| Compound | $E_g$ (eV) |
|---|---|
| TlGaSn2Se6 | 1.86 |
| Tl2S5 | 1.5 |